Task: give the experimental result for BiOCl (powder, nanostructured powder, 3.918 m2/g, UV-vis Tauc plot).
Answer: optical gap 3.21 eV

Q: What optical gap has been measured for SbSBr (E parallel to c, at absorption coefficient 500 cm-1, optical absorption, along c, 292 K)?
A: 2.28 eV.

Task: give the experimental result for ZnO (film, Al-doped, sputtered in Ar at 250 C, Tauc plot, 298 K).
Answer: optical gap 3.35 eV

Q: What optical gap has been measured for SiC (P63mc, 4H, indirect exciton gap, i.e. gap minus exciton binding energy, 4.2 K)?
A: 3.26 eV.

Task: give the experimental result for SnO2 (amorphous, film, direct-allowed Tauc plot, as-deposited e-beam evaporated film, Tauc plot, 298 K).
Answer: optical gap 3.23 eV

Task: give the experimental result for YBa2Cu3O6 (approximate absorption edge, reflectance-derived optical conductivity, 300 K).
Answer: optical gap 1.5 eV

Q: What optical gap has been measured for Pb4SCl6 (Pb4SeBr6 type, reflection spectra)?
A: 2.5 eV.

Q: What optical gap has been measured for BiCuSeO (polycrystal, optical absorption, 298 K)?
A: 0.8 eV.

Q: What optical gap has been measured for CeOs2Al10 (c-f hybridization gap, from shoulder or peak in optical conductivity, approximate, polarized optical reflectivity, 10 K)?
A: 0.04 eV.

Task: give the experimental result for SnS (film, cubic, direct, chemical bath deposited).
Answer: optical gap 1.7 eV

Q: What optical gap has been measured for Cu2O (film, direct allowed transition, nanocrystalline evaporated film, optical absorption edge)?
A: 2.05 eV.

Q: What optical gap has been measured for Tb2O3 (occupied 4f to conduction band, optical)?
A: 3.8 eV.